Mg was studied experimentally, and its elastic constant C66 equals 18.77 GPa.